Reported measurements

Measurements on Mo (4p, for Mo) yield a core-level binding energy of 35.1 eV.

By experiment, one obtains for KCl (2p, C 1s = 285.0 eV reference, for Cl) a core-level binding energy of 198.5 eV.

By experiment, one obtains for Fe2O3 (film, 2p1/2, for Fe) a core-level binding energy of 724 eV.

Measurements on Cu2ZnSn(S0.3Se0.7)4 (2p, for S) yield a core-level binding energy of 161.6 eV.

Measurements on Ti2O3 (film, Ti 2p3/2, fitted component of mixed oxynitrided surface layer, for Ti) yield a core-level binding energy of 456.96 eV.

Measurements on (NbSe4)3I (3d3/2, Se(-1+delta) near iodine, fitted component, for Se) yield a core-level binding energy of 55.86 eV.

Measurements on CuF2 (2p3/2, screened final-state peak, for Cu) yield a core-level binding energy of 936.4 eV.

Measurements on Cu0.9Pd0.1 (2p3/2, for Cu) yield a core-level binding energy of 932 eV.

Measurements on Pd (3d3/2, for Pd) yield a core-level binding energy of 340.2 eV.

By experiment, one obtains for Te (3p3/2, for Te) a core-level binding energy of 820 eV.

Measurements on Sn2S3 (3d5/2, higher-energy of two Sn components, for Sn) yield a core-level binding energy of 486.37 eV.

Measurements on Pr (5p, doublet not resolved, for Pr) yield a core-level binding energy of 22.3 eV.

By experiment, one obtains for As (2s, for As) a core-level binding energy of 1527 eV.

By experiment, one obtains for ZrO2 (O 1s, referenced to adventitious C 1s at 284.6 eV, for O) a core-level binding energy of 529.9 eV.

Measurements on MnPS3 (2p3/2, for S) yield a core-level binding energy of 162.5 eV.

Measurements on Zn0.98Mn0.02O (P63mc, polycrystal, wurtzite, 2p3/2, Mn3+ component, for Mn) yield a core-level binding energy of 642.6 eV.